Values from experiment

compound	unit cell (measured)
Na2Si4O9 (Pa-3, ertixiite)	a = 5.975 Å
Nd (Im-3m, bcc, 1106 K)	a = 4.13 Å